## K (Im-3m, α (bcc, W type), to β, fcc Cu type)
Lab-measured results
transition pressure: 12 GPa

## Ho (hR24, to mS4)
Lab-measured results
transition pressure: 102 GPa

## NiTiO3 (silicone oil pressure medium, non-hydrostatic)
Lab-measured results
transition pressure: 17.7 GPa

## KCN (II, to IV, 193 K)
Lab-measured results
transition pressure: 1.7358 GPa

## Tb (hP4, to hR24)
Lab-measured results
transition pressure: 30 GPa

## ErMnO3 (P63cm, hexagonal P6_3cm, to orthorhombic; onset on compression, complete near 57 GPa)
Lab-measured results
transition pressure: 20.2 GPa

## Cs (fcc, second transition, 11% volume change, attributed to 6s-5d electronic shift)
Lab-measured results
transition pressure: 4.6 GPa

## GaAs (Pmm2, GaAs(II), orthorhombic Pmm2, to orthorhombic GaAs(III), Imm2; on loading)
Lab-measured results
transition pressure: 24 GPa